## TiNi (Ti-55 wt% Ni, nominally equiatomic)
Measured results
melting point: 1310 °C

## FeBr2 (hexagonal)
Measured results
melting point: 691 °C

## Mn3O4
Measured results
melting point: 1580 °C

## Ag2FeSiS4 (monoclinic, incongruent)
Measured results
melting point: 860 °C

## MoOCl3
Measured results
melting point: 297 °C

## Hg2GeSe4 (incongruent)
Measured results
melting point: 620 °C

## Mg2TiO4 (Fd-3m, spinel)
Measured results
melting point: 1730 °C

## Be
Measured results
melting point: 1304 °C

## ZrN (fcc)
Measured results
melting point: 2950 °C

## YAlO3
Measured results
melting point: 1870 °C

## Ag3AsS3
Measured results
melting point: 480 °C

## Cd0.3Mn0.7Te (approximate)
Measured results
melting point: 1060 °C

## Cr
Measured results
melting point: 1890 °C

## Zr5Si3 (P63/mcm, impurity-stabilised (C, N, B or O))
Measured results
melting point: 2250 °C

## Na2SO4(H2O)10 (monoclinic, incongruent)
Measured results
melting point: 32.4 °C

## Hf
Measured results
melting point: 2224 °C

## MgO (in N2)
Measured results
melting point: 2825 °C

## CrSi2 (hexagonal, approximate)
Measured results
melting point: 1550 °C

## Ta2C (hexagonal)
Measured results
melting point: 3327 °C

## Mn7C3 (approximate)
Measured results
melting point: 1340 °C

## Y3Al5O12 (Yb-doped)
Measured results
melting point: 1970 °C

## InCl3 (under pressure)
Measured results
melting point: 585 °C

## HgTe
Measured results
melting point: 686 °C

## SiO2 (α-cristobalite (high-temperature form))
Measured results
melting point: 1713 °C

## Sr5OCl8
Measured results
melting point: 1000 °C

## Cd
Measured results
melting point: 320 °C

## N2O4 (solid)
Measured results
melting point: -10.95 °C

## MnSi (B20)
Measured results
melting point: 1275 °C

## NiSi2 (after solid-state transformation at 981 C)
Measured results
melting point: 993 °C

## Na2SiO3(H2O)6 (congruent, hydrate)
Measured results
melting point: 62.3 °C

## Ba3(VO4)2 (R-3m)
Measured results
melting point: 1560 °C

## Fe0.85S
Measured results
melting point: 1150 °C